{"formula": "NaCl (298 K)", "source": "experimental", "mean surface energy [J/m²]": 0.3}
{"formula": "Nb (bcc, 2523 K)", "source": "experimental", "mean surface energy [J/m²]": 2.1}
{"formula": "Fe2O3 (γ (maghemite), surface enthalpy, average over faces)", "source": "experimental", "mean surface energy [J/m²]": 0.6}
{"formula": "Au (in ultra high vacuum or helium)", "source": "experimental", "mean surface energy [J/m²]": 1.4}
{"formula": "MgO(Al2O3)1.21 (spinel, surface enthalpy)", "source": "experimental", "mean surface energy [J/m²]": 1.2}
{"formula": "Cu (solid-vapor)", "source": "experimental", "mean surface energy [J/m²]": 1.6}
{"formula": "W (Im-3m, bcc, 1800 K)", "source": "experimental", "mean surface energy [J/m²]": 3.9}
{"formula": "Au (generally measured just below the melting point)", "source": "experimental", "mean surface energy [J/m²]": 1.4}
{"formula": "W (bcc, value for 0 K, 0 K)", "source": "experimental", "mean surface energy [J/m²]": 3.1}
{"formula": "W", "source": "experimental", "mean surface energy [J/m²]": 2.9}
{"formula": "Sn (near the melting point)", "source": "experimental", "mean surface energy [J/m²]": 0.68}